Reported measurements

Experiment gives Co0.49Ni0.51 (polycrystal, paramagnetic region, for Co, 1173 to 1463 K) a diffusion prefactor D0 of 0.12 cm²/s.

Experiments find that Zr (Im-3m, β (bcc), for H) has a diffusion prefactor D0 of 0.0053 cm²/s.

Experiment gives Ag2S (α, for Se) a diffusion prefactor D0 of 0.00017 cm²/s.

Experiment gives Pd (best fit to compiled data, alpha phase, small H concentration, for H) a diffusion prefactor D0 of 0.0029 cm²/s.

Experiment gives Fe (α, for N, 253 to 323 K) a diffusion prefactor D0 of 0.003 cm²/s.

Experiment gives Zr (Im-3m, polycrystal, β, for W, 1173 to 1523 K) a diffusion prefactor D0 of 0.41 cm²/s.

Experiments find that Ti (polycrystal, beta, for Be, 1188 to 1573 K) has a diffusion prefactor D0 of 0.8 cm²/s.

Experiment gives Fe (Im-3m, α, bcc, for Fe) a diffusion prefactor D0 of 2.01 cm²/s.

Experiment gives CaTiSiO5 (titanite, approximate, for He) a diffusion prefactor D0 of 60 cm²/s.

Experiment gives Cu (for Zn, 663 to 1083 K) a diffusion prefactor D0 of 0.3 cm²/s.

Experiment gives CdTe (Cd-saturated, undoped, for Cd, 783 to 1193 K) a diffusion prefactor D0 of 326 cm²/s.

Experiment gives Mo0.65W0.35 (for Mo, 1773 to 2673 K) a diffusion prefactor D0 of 6.9 cm²/s.

Experiments find that Ni (dilute, for Ni) has a diffusion prefactor D0 of 1.9 cm²/s.

Experiments find that Pt (Fm-3m, fcc, second term of two-exponential fit, for Pt, 773 to 1998 K) has a diffusion prefactor D0 of 88.6 cm²/s.

Experiment gives Ti (polycrystal, β, lower-energy term of two, for Co, 1173 to 1873 K) a diffusion prefactor D0 of 0.012 cm²/s.

Experiments find that AgI (α, for Cu) has a diffusion prefactor D0 of 0.00016 cm²/s.